Laboratory data

In the laboratory, HgTe (F-43m, zincblende, intrinsic, 300 K) shows an electron mobility of 2.2 m²/(V s).
In the laboratory, Si (high purity, 77 K) shows an electron mobility of 2.1 m²/(V s).